BaF2 (Fm-3m, fluorite, mean cation polyhedral modulus, equals crystal's by symmetry) by measurement -> bulk modulus 57 GPa